[lab-measured] Si (300 K): elastic constant C12 = 64 GPa
[lab-measured] Ag: elastic constant C12 = 97 GPa
[lab-measured] Mg (P63/mmc, hcp, 240 K): elastic constant C12 = 26 GPa
[lab-measured] Ti (73 K): elastic constant C12 = 87 GPa